Laboratory data

By experiment, one obtains for SnS2 (berndtite, natural mineral, in air) a reflectance of 25 %.

Measurements on Al (at 250 nm, fcc, 99.5% commercial purity) yield a reflectance of 87 %.

Measurements on InAs (at 1240 nm) yield a reflectance of 31 %.

Measurements on TiN0.8C0.2 (at 600 nm) yield a reflectance of 54 %.

Measurements on PbCl2 (at 90000 nm, polished surface) yield a reflectance of 58 %.

By experiment, one obtains for Ag (film, at 650 nm, coated plane mirror, directional-hemispherical) a reflectance of 99 %.

By experiment, one obtains for PbTe (at 594 nm, altaite, natural mineral, polished section) a reflectance of 69 %.

By experiment, one obtains for Cu2S (at 546 nm, chalcocite, orthorhombic, along a) a reflectance of 33 %.

By experiment, one obtains for FeTiO3 (R-3, at 546 nm, ilmenite, natural mineral, in the basal plane) a reflectance of 20 %.

By experiment, one obtains for RuS2 (Pa-3, at 400 nm, laurite) a reflectance of 46 %.

Measurements on PtS (at 640 nm, cooperite, natural, 1.5 wt% Pd, 0.8 wt% Ni, in the basal plane) yield a reflectance of 36 %.

Measurements on Ti (at 10000 nm, largest of several measurements, 300 K) yield a reflectance of 97 %.